As measured, Co (Fm-3m, fcc, 298 K) is found to have a density of 8.793 g/cm³. As measured, CsGa(SO4)2(H2O)12 is found to have a density of 2.127 g/cm³. FeAl(PO4)(OH)2(H2O) (childrenite, specific gravity of natural mineral) was studied experimentally, and its density equals 3.2 g/cm³. LiAlSi2O6 (spodumene, specific gravity of mineral) was studied experimentally, and its density equals 3.2 g/cm³. As measured, Na2Ga2GeSe6 (orthorhombic, calculated from X-ray cell) is found to have a density of 4.133 g/cm³. Ba(OH)2 (powder, relative density) was studied experimentally, and its density equals 4.5 g/cm³. As measured, YBa2Cu3O7 (oxygen content 7-y, 300 K) is found to have a density of 6.38 g/cm³. In(OH)SO4(H2O)2 (P21/m) was studied experimentally, and its density equals 3.03 g/cm³. As measured, I2O5 (P21/c, X-ray density) is found to have a density of 5.09 g/cm³. Sr(NO2)2(H2O) (hexagonal, 273 K) was studied experimentally, and its density equals 2.408 g/cm³. As measured, LiFePO4 is found to have a density of 3.5 g/cm³. As measured, Er (hexagonal, 81 K) is found to have a density of 9.1093 g/cm³. As measured, LiNbO3 (ferroelectric, trigonal) is found to have a density of 4.612 g/cm³. KMg3AlSi3O10F2 (Cm, fluor-phlogopite, 1M mica, 298 K) was studied experimentally, and its density equals 2.878 g/cm³. Ba3Ce2(CO3)5F2 (cebaite-(Ce), monoclinic, calculated from X-ray cell) was studied experimentally, and its density equals 4.81 g/cm³. As measured, SiC (ceramic, typical dense refractory, porosity 0-5%) is found to have a density of 3.22 g/cm³.